Task: give the experimental result for GaAs (for Cu, 723 to 1023 K).
Answer: activation energy of diffusion 0.98 eV

Task: give the experimental result for Si (intrinsic, substitutional dopant, for P).
Answer: activation energy of diffusion 3.66 eV

Task: give the experimental result for CdTe (under Te vapour pressure, for In, 928 to 973 K).
Answer: activation energy of diffusion 1.34 eV

Q: What activation energy of diffusion has been measured for FeO (for Fe, 1048 to 1373 K)?
A: 1.0572 eV.

Q: What activation energy of diffusion has been measured for CoSi2 (polycrystal, for Ge, 873 to 1073 K)?
A: 3.1 eV.

Q: What activation energy of diffusion has been measured for Si (apparent activation energy, for Zn)?
A: 1.4 eV.

Q: What activation energy of diffusion has been measured for Fe0.5Co0.5 (bcc, disordered, for Co, 1068 to 1218 K)?
A: 2.6 eV.

Task: give the experimental result for Ni0.737Sb0.263 (Fm-3m, β, DO3 (Fe3Si type), for Ni, 873 to 1273 K).
Answer: activation energy of diffusion 0.685 eV

Q: What activation energy of diffusion has been measured for GaAs (apparent activation energy, for Cd)?
A: 2.43 eV.

Q: What activation energy of diffusion has been measured for Be (P63/mmc, hcp, for Be, along c, 836 to 1343 K)?
A: 1.71 eV.

Q: What activation energy of diffusion has been measured for Ta (for H, 273 to 433 K)?
A: 0.1518 eV.

Q: What activation energy of diffusion has been measured for HfH1.90 (tritide HfT1.90, from tritium jump rate, for T)?
A: 0.36 eV.